Reported measurements

AlAs (F-43m, zincblende, optical, 4 K) was studied experimentally, and its smallest direct gap equals 3.1 eV.
ZnSiP2 (I-42d, thermoreflection, 80 K) was studied experimentally, and its smallest direct gap equals 3.0 eV.